By experiment, one obtains for Ni (heat of atomization, 300 K) a cohesive energy of 102.8 kcal/mol.

By experiment, one obtains for Tc (heat of atomization at 25 C, 298 K) a cohesive energy of 158 kcal/mol.

Measurements on Li (enthalpy of atomisation at 298 K, 298 K) yield a cohesive energy of 38.6 kcal/mol.

Measurements on Ga (enthalpy of formation of gaseous atoms at 298 K, 298 K) yield a cohesive energy of 66 kcal/mol.

Measurements on Te (298 K) yield a cohesive energy of 48 kcal/mol.

Measurements on Pd (298 K) yield a cohesive energy of 90.1 kcal/mol.

Measurements on V (Im-3m, bcc, latent heat of sublimation) yield a cohesive energy of 121 kcal/mol.

By experiment, one obtains for NiO a cohesive energy of 219 kcal/mol.

Measurements on Y (heat of sublimation at 298 K, 298 K) yield a cohesive energy of 101.29 kcal/mol.

Measurements on GaAs yield a cohesive energy of 146 kcal/mol.

Measurements on Zr (heat of atomization, 300 K) yield a cohesive energy of 146 kcal/mol.

By experiment, one obtains for V (standard enthalpy of sublimation at 298 K, 298.15 K) a cohesive energy of 122.8 kcal/mol.